Values from experiment

Be3Al2Si6O18 (beryl, synthetic aquamarine, hydrothermal) was studied experimentally, and its density equals 2.72 g/cm³. As measured, MnS (alabandite, 298 K) is found to have a density of 4.05 g/cm³.